Reported measurements

Experiments find that ZrW2O8 (cubic) has a unit cell of a = 9.154 Å.

Experiments find that Mg(OH)2 (brucite) has a unit cell of a = 3.13 Å, c = 4.74 Å.

Experiment gives LiNbO3 (congruent composition, 48.5 mol% Li2O) a unit cell of a = 5.151 Å, c = 13.865 Å.

Experiments find that UCoGa (P-62m, Fe2P type, along a) has a unit cell of a = 6.693 Å.

Experiments find that Tl0.8K0.2Fe3(SO4)2(OH)6 (dorallcharite) has a unit cell of a = 7.33 Å, c = 17.663 Å.

Experiments find that NiSi (orthorhombic, distorted NiAs structure) has a unit cell of a = 5.62 Å, b = 5.18 Å, c = 3.34 Å.

Experiments find that NbBe12 (I4/mmm, ThMn12 type) has a unit cell of a = 7.376 Å, c = 4.258 Å.

Experiments find that KFe3(SO4)2(OH)6 (jarosite, synthetic) has a unit cell of a = 7.319 Å.